Laboratory data

As measured, GaAs (film, direct gap, 0-40 kbar, photoluminescence, 5 K) is found to have a pressure slope of the gap of 107.4 meV/GPa.

As measured, ZnO (P63mc, powder, wurtzite, A-exciton ground state, micron-size particles, optical absorption) is found to have a pressure slope of the gap of 23.6 meV/GPa.

As measured, CdIn2S4 (Fd-3m, spinel, indirect gap, optical absorption, 298 K) is found to have a pressure slope of the gap of 71 meV/GPa.

Cd0.95Mn0.05Se (P63mc, wurtzite, linear coefficient at zero pressure of quadratic fit, 0-2 GPa, absorption edge in DAC, 298 K) was studied experimentally, and its pressure slope of the gap equals 55 meV/GPa.

As measured, YbTe (Fm-3m) is found to have a pressure slope of the gap of -112 meV/GPa.

As measured, Si (amorphous, optical gap) is found to have a pressure slope of the gap of -10 meV/GPa.

Ge (conduction minimum at L) was studied experimentally, and its pressure slope of the gap equals 50 meV/GPa.

Ga0.5In0.5P (film, partially ordered epilayer (sample C), linear term of quadratic fit, photoluminescence, 298 K) was studied experimentally, and its pressure slope of the gap equals 83 meV/GPa.

Si (Fd-3m, diamond structure, indirect gap) was studied experimentally, and its pressure slope of the gap equals -14.1 meV/GPa.